Q: What elastic constant C44 has been measured for Cu0.773Zn0.227 (300 K)?
A: 71 GPa.

Task: give the experimental result for SiO2 (quartz, adiabatic, 298 K).
Answer: elastic constant C44 57 GPa

Task: give the experimental result for Al2O3 (R-3c, corundum, 298 K).
Answer: elastic constant C44 147 GPa

Task: give the experimental result for Au0.25Cu0.75 (Fm-3m, A1, adiabatic, 298 K).
Answer: elastic constant C44 66 GPa

Task: give the experimental result for UPt3 (hexagonal, shear wave along c).
Answer: elastic constant C44 37 GPa

Q: What elastic constant C44 has been measured for CaSO4(H2O)2 (gypsum, 298 K)?
A: 9.1 GPa.

Q: What elastic constant C44 has been measured for BAs (F-43m, zincblende, 298 K)?
A: 149 GPa.

Task: give the experimental result for Ag (300 K).
Answer: elastic constant C44 46 GPa

Q: What elastic constant C44 has been measured for Zn (hexagonal, adiabatic, 295 K)?
A: 39 GPa.

Task: give the experimental result for Nb (Im-3m, bcc, adiabatic, 300 K).
Answer: elastic constant C44 29 GPa

Q: What elastic constant C44 has been measured for Nb?
A: 29 GPa.

Task: give the experimental result for CsIn(SO4)2(H2O)12 (alum).
Answer: elastic constant C44 8.2 GPa

Task: give the experimental result for Mg2Pb.
Answer: elastic constant C44 31 GPa

Q: What elastic constant C44 has been measured for Ti (P63/mmc, hcp, 298 K)?
A: 46 GPa.

Q: What elastic constant C44 has been measured for PbTe (Fm-3m, NaCl structure, 298 K)?
A: 13 GPa.

Task: give the experimental result for Ca3Al2Si3O12 (grossular garnet, 1000 K).
Answer: elastic constant C44 95 GPa

Q: What elastic constant C44 has been measured for NaCl (298 K)?
A: 13 GPa.

Task: give the experimental result for NaI.
Answer: elastic constant C44 7.2 GPa

Q: What elastic constant C44 has been measured for Fe (Im-3m, bcc)?
A: 122 GPa.

Task: give the experimental result for NaCl (Fm-3m, rock salt).
Answer: elastic constant C44 13 GPa

Q: What elastic constant C44 has been measured for Zn (hexagonal, 293 K)?
A: 38 GPa.

Task: give the experimental result for Ba(NO2)2(H2O) (hexagonal).
Answer: elastic constant C44 11 GPa

Task: give the experimental result for Ge (298 K).
Answer: elastic constant C44 67 GPa

Task: give the experimental result for Si3N4 (amorphous, film, isotropic PECVD film, 250 nm thick, density 2.6 g/cm3).
Answer: elastic constant C44 77 GPa